PrMn2Ge2 (K1) | lab-measured | magnetic anisotropy constant 5.3 MJ/m³
Mg0.75Mn0.53Fe1.71O3.96 (Fd-3m, spinel, K1, 293 K) | lab-measured | magnetic anisotropy constant -0.004 MJ/m³
Fe2.9Ti0.1O4 (Fd-3m, spinel, K1, 298 K) | lab-measured | magnetic anisotropy constant -0.025 MJ/m³
Y2Co17 (hexagonal, uniaxial KU1, 298 K) | lab-measured | magnetic anisotropy constant -0.29 MJ/m³
Cu2MnAl (Fm-3m, L2_1 (Heusler), 298 K) | lab-measured | magnetic anisotropy constant -0.00015 MJ/m³
NiFe2O4 (cubic ferrite, 293 K) | lab-measured | magnetic anisotropy constant -0.00627 MJ/m³
Ni (Fm-3m, fcc) | lab-measured | magnetic anisotropy constant -0.0056 MJ/m³
Co (film, hcp, approximate; first-order uniaxial constant, demagnetisation corrected, 100 nm textured film on Pt, 298 K) | lab-measured | magnetic anisotropy constant 0.4 MJ/m³
Fe0.10Co0.10Ni0.80 (Fm-3m, fcc, K1; alloy percentages not stated as at.% or wt.%, 673 K) | lab-measured | magnetic anisotropy constant -0.00016 MJ/m³
Co (300 K) | lab-measured | magnetic anisotropy constant 0.45 MJ/m³
Y2Fe14B (tetragonal, K1, easy axis c, 4.2 K) | lab-measured | magnetic anisotropy constant 0.8 MJ/m³
Fe1.71Co0.29P (hexagonal, metastable phase, Fe:Co 85:15 by weight, 77 K) | lab-measured | magnetic anisotropy constant 0.71 MJ/m³
MgFe2O4 (film, K1, epitaxial on MgO, quenched from 1000 C) | lab-measured | magnetic anisotropy constant -0.0052 MJ/m³
Fe0.3Co0.7 (K1; composition in %, 293 K) | lab-measured | magnetic anisotropy constant -0.0433 MJ/m³
Y2Co14B (effective K1, 4.2 K) | lab-measured | magnetic anisotropy constant -1.3 MJ/m³
Fe2O3 (γ, spinel) | lab-measured | magnetic anisotropy constant -0.0046 MJ/m³
SrRuO3 (Pnma, orthorhombic perovskite) | lab-measured | magnetic anisotropy constant 0.64 MJ/m³
Mn0.57Ni0.20Fe2.23O4 (90 K) | lab-measured | magnetic anisotropy constant -0.0095 MJ/m³
NiFe2O4 (K1) | lab-measured | magnetic anisotropy constant -0.007 MJ/m³
Y1.29Ca0.75Sm0.4Lu0.56Fe4.25Ge0.75O12 (Ia-3d, film, garnet, growth-induced uniaxial Ku, epitaxial film, 1.01 um thick) | lab-measured | magnetic anisotropy constant 0.00311 MJ/m³
Mn0.19Ni0.17Fe2.64O4 (90 K) | lab-measured | magnetic anisotropy constant -0.0143 MJ/m³
FeNi (tetragonal CuAu-type, partially ordered regions, neutron-irradiated at 295 C in a field, deduced by domain analysis, along c) | lab-measured | magnetic anisotropy constant 1.16 MJ/m³
BaFe12O19 (uniaxial constant Ku1, 293 K) | lab-measured | magnetic anisotropy constant 0.32 MJ/m³
Fe (673 K) | lab-measured | magnetic anisotropy constant 0.012 MJ/m³
Zn0.3Fe2.7O4 (295 K) | lab-measured | magnetic anisotropy constant -0.005 MJ/m³
Co2MnSi (film, cubic anisotropy, magnitude only, in-plane easy axis [110], (001) epitaxial annealed film) | lab-measured | magnetic anisotropy constant 0.009 MJ/m³
Co (298 K) | lab-measured | magnetic anisotropy constant 0.53 MJ/m³
Fe2O3 (γ) | lab-measured | magnetic anisotropy constant -0.005 MJ/m³
Y3Fe4.995Co0.005O12 (Ia-3d, garnet, 293 K) | lab-measured | magnetic anisotropy constant -0.000279 MJ/m³
CrO2 (P42/mnm, powder, rutile, magnetocrystalline) | lab-measured | magnetic anisotropy constant 0.025 MJ/m³
Th2Fe14B (4.2 K) | lab-measured | magnetic anisotropy constant 1.6 MJ/m³
Fe0.25Co0.25Ni0.5 (K1, 653 K) | lab-measured | magnetic anisotropy constant -0.0003 MJ/m³